Experimental results

formula	Pockels coefficient (lab-measured) [pm/V]
HgS (at 3390 nm, trigonal (32), r11, clamped)	4.2
ZnTe (at 633 nm, r41, clamped (high frequency))	4.3
HIO3 (α, r52, unclamped)	7
BaTiO3 (at 546 nm, tetragonal 4mm, r51, unclamped (low frequency))	1640
KH2PO4 (at 556 nm, r41, unclamped, 295 K)	8.6
BaTiO3 (at 633 nm, tetragonal, r13, unclamped, derived from measured constants, 296 K)	8
Ba0.25Sr0.75Nb2O6 (at 633 nm, tetragonal, r51, unclamped (low frequency))	42
LiNbO3 (r33)	30
BaTiO3 (tetragonal, point group 4mm, r42, 303 K)	820
LiTaO3 (at 633 nm, r51, high frequency, clamped)	20
LiTaO3 (trigonal, r13, congruent)	7
ZnTe (at 630 nm, cubic (-43m), r41, clamped)	4.3
CuBr (at 525 nm, r41, unclamped)	0.85
GaAs (r41, clamped)	-1.5
SiO2 (quartz, r11, clamped)	0.23
ZnSe (F-43m, at 10600 nm, zincblende, r41, unclamped)	2.2
HgS (cinnabar, r41)	1.5
BaB2O4 (at 633 nm, β, r22, unclamped, absolute value)	2.7
GaP (r41, unclamped (low frequency), wavelength 550-1300 nm)	-1
Ba5.37Na0.66Nb8.88Ti1.05O30 (tetragonal, r33, 298 K)	92
BaTiO3 (at 550 nm, tetragonal, 4mm, r51, unclamped)	1640
Ba2NaNb5O15 (at 633 nm, orthorhombic, r23, at 100 MHz)	8
LiNbO3 (point group 3m, r13, clamped)	8.6
HIO3 (α, r63, unclamped)	6
LiNbO3 (point group 3m, r13, 298 K)	8.6
LiNbO3 (at 633 nm, r13, clamped, modulation 1 MHz to 1 THz)	8.6
Ba0.25Sr0.75Nb2O6 (tetragonal (4mm), r33, low frequency (unclamped))	1340
Ca2Nb2O7 (at 632.8 nm, monoclinic, r41, clamped)	2.7
GaAs (at 10600 nm, r41, unclamped, sign not determined)	1.6
CdTe (r14)	-5.6
Ba2NaNb5O15 (at 633 nm, mm2, r13)	15
LiNbO3 (at 633 nm, r33, unclamped)	33